Experimental results

| composition | ferroelectric Curie temperature [°C], measured |
|---|---|
| K3Li2Nb5O15 (tungsten bronze, Nb-rich crystal, 55.0 mol% Nb2O5) | 370 |
| PbZr0.52Ti0.48O3 (perovskite, cubic to tetragonal on cooling) | 387 |
| PbTiO3 (film, perovskite, polycrystalline, sputtered on sapphire at 580 °C) | 490 |
| K0.46Na0.46Ag0.08Nb0.92Ta0.08O3 (ceramic, perovskite) | 356 |
| Pb3ZnNb2O9 (smeared transition, permittivity peak at 2 GHz) | 160 |
| BaTiO3 (hexagonal, quenched hexagonal phase) | -199 |
| PbTiO3 (approximate; tetragonal to cubic) | 490 |
| PbMg0.2333Nb0.4667Ti0.3O3 | 130 |
| Sr0.75Ba0.25Nb2O6 | 30 |
| Sr0.85Bi2.1Ta2O9 (polar A21am to nonpolar Amam transition) | 375 |
| Bi4.92Gd0.08Ti3FeO15 (ceramic) | 784 |
| Bi0.48Na0.44K0.04Ba0.04TiO3 (ceramic, 001-textured 96%, NaNbO3 template) | 270 |